Measured properties

By experiment, one obtains for Mo0.222Re0.222Ru0.222Pd0.167Pt0.167C0.25 (fcc) a superconducting temperature of 1.87 K.

By experiment, one obtains for CeCu2Si2 (polycrystal, annealed, highest Tc sample) a superconducting temperature of 0.64 K.

Measurements on FeSe (bulk) yield a superconducting temperature of 9.4 K.

Measurements on NaBi yield a superconducting temperature of 2.2 K.

By experiment, one obtains for Nb0.50Zr0.25Hf0.25 (bcc β solid solution, cold-worked wire, nominal composition) a superconducting temperature of 10.1 K.

By experiment, one obtains for ScGe2 (ZrSi2 type) a superconducting temperature of 1.3 K.

By experiment, one obtains for UBe13 (cubic) a superconducting temperature of 0.9 K.

Measurements on HfV2 (Laves) yield a superconducting temperature of 9.4 K.

Measurements on Hf yield a superconducting temperature of 0.13 K.

By experiment, one obtains for LaGe2 (orthorhombic, distorted ThSi2 type) a superconducting temperature of 1.49 K.

Measurements on Mo6S6I2 (R-3, Chevrel) yield a superconducting temperature of 14 K.

Measurements on NaMo6S8 (R-3, Chevrel) yield a superconducting temperature of 8.6 K.